Reported measurements

RhMnGe (C22 type, for Mn) | experimental | effective paramagnetic moment 4.4 μB
CuSO4 (for Cu) | experimental | effective paramagnetic moment 2.01 μB
Eu2(SO4)3 (fit 293-673 K with temperature-independent paramagnetism subtracted, for Eu) | experimental | effective paramagnetic moment 3.64 μB
MnF2 (P42/mnm, rutile, for Mn) | experimental | effective paramagnetic moment 5.7 μB
Pr0.9Co4Sb10.2Sn1.8 (Im-3, filled skutterudite, for Pr) | experimental | effective paramagnetic moment 3.43 μB
VBr2(H2O)4 (for V, 290 K) | experimental | effective paramagnetic moment 3.88 μB
Mn0.0594Cu0.9406 (slow-cooled solid solution, for Mn) | experimental | effective paramagnetic moment 4.9 μB
Bi1.2Mn0.8Ti1.6O7 (Fd-3m, pyrochlore, oxygen-deficient (O7-δ), moment at the stated temperature, for Mn, 90 K) | experimental | effective paramagnetic moment 3.7 μB